Te (P3221) | experimental | melting point 450 °C